Reported measurements

By experiment, one obtains for RbI (cubic, 298 K) a density of 3.55 g/cm³. Measurements on CdO yield a density of 8.238 g/cm³. Measurements on MgSiF6(H2O)6 (trigonal, 290.7 K) yield a density of 1.788 g/cm³. Measurements on MnSO4(H2O)4 (P21/c, monoclinic, 298 K) yield a density of 2.25 g/cm³.